Measured properties

[lab-measured] NdFe5.72Co4.28SiC0.5 (I41/amd, polycrystal, BaCd11 type): Curie temperature = 626 K
[lab-measured] Sr1.85Na0.07FeMoO6 (I4/m, polycrystal, double perovskite, tetragonal I4/m, 85.18% Fe/Mo order, Na content by ICP): Curie temperature = 420 K
[lab-measured] Ni55Mn25Ga20 (NM martensite, nominal composition, Curie point of martensite): Curie temperature = 325 K
[lab-measured] Gd5Si4 (Pnma, orthorhombic Gd5Si4-type O(I)): Curie temperature = 336 K